As measured, FeGe2 is found to have a Néel temperature of 287 K.
ScFe6Ge6 was studied experimentally, and its Néel temperature equals 473 K.
As measured, CoCl2 is found to have a Néel temperature of 24 K.
As measured, KFe3(SO4)2(OH)6 (R-3m, jarosite) is found to have a Néel temperature of 65 K.
As measured, Ho3Au9Sb is found to have a Néel temperature of 10 K.
Cr0.9624Fe0.0376 was studied experimentally, and its Néel temperature equals 261 K.
As measured, YFeO3 is found to have a Néel temperature of 645 K.
LuMnO3 (orthorhombic, approximate) was studied experimentally, and its Néel temperature equals 40 K.
Ho0.6Dy0.4Ni2B2C was studied experimentally, and its Néel temperature equals 7.2 K.
TbCoSn (Pnma, TiNiSi type) was studied experimentally, and its Néel temperature equals 20.5 K.
As measured, EuRh2Si2 (I4/mmm, ThCr2Si2 type) is found to have a Néel temperature of 23.5 K.
Dy3Al5O12 (Ia-3d, garnet, zero field) was studied experimentally, and its Néel temperature equals 2.53 K.
ErMn4Al8 was studied experimentally, and its Néel temperature equals 15 K.
As measured, Ba(Fe0.6Al0.4)2O4 is found to have a Néel temperature of 455 K.
As measured, HoMn12 (I4/mmm, ThMn12 type, ordering of Mn moments) is found to have a Néel temperature of 90 K.
MnAs2O6 (approximate, incommensurate order) was studied experimentally, and its Néel temperature equals 12 K.
MnO (rocksalt) was studied experimentally, and its Néel temperature equals 118 K.
As measured, V3O5 is found to have a Néel temperature of 70 K.
As measured, Fe (film, fcc, ultrathin epitaxial film on Cu(100), 4-11 monolayers) is found to have a Néel temperature of 65 K.
Gd1.85Sr0.15CuO4 (T', Cu sublattice ordering, approximate) was studied experimentally, and its Néel temperature equals 285 K.
Pt3Fe (ordered stoichiometric alloy) was studied experimentally, and its Néel temperature equals 170 K.
As measured, FeS (NiAs type) is found to have a Néel temperature of 588 K.
KMn0.724Ni0.276F3 was studied experimentally, and its Néel temperature equals 124 K.
As measured, MnAu (β) is found to have a Néel temperature of 513 K.